Values from experiment

Sn (body-centered tetragonal) was studied experimentally, and its Young's modulus equals 50 GPa.
SiO2 (amorphous, film, thermal oxide) was studied experimentally, and its Young's modulus equals 70 GPa.
As measured, Cu (along [110]) is found to have a Young's modulus of 135 GPa.
Al (99% purity) was studied experimentally, and its Young's modulus equals 70.3 GPa.
SiC (ceramic, hot-pressed, typical grade) was studied experimentally, and its Young's modulus equals 430 GPa.
Be (technical grade) was studied experimentally, and its Young's modulus equals 284 GPa.
As measured, Ti (P63/mmc, polycrystal, α (hcp), 298 K) is found to have a Young's modulus of 109 GPa.
CaF2 (ceramic) was studied experimentally, and its Young's modulus equals 89.8 GPa.
As measured, Sb is found to have a Young's modulus of 56 GPa.
SrO (Hill average of single-crystal elastic constants, 300 K) was studied experimentally, and its Young's modulus equals 142.3 GPa.
Sm2O3 (293 K) was studied experimentally, and its Young's modulus equals 138 GPa.
Si3N4 (amorphous, film, PECVD at 300 °C, mixed frequency) was studied experimentally, and its Young's modulus equals 150 GPa.